MnGa2O4 (Fd-3m, cubic, for Mn, 4.2 K) was studied experimentally, and its ordered moment equals 3.6 μB. YbSi (for Yb) was studied experimentally, and its ordered moment equals 0.2 μB.